Measured properties

[experimental] CaHPO4(H2O)2 (brushite): density = 2.31 g/cm³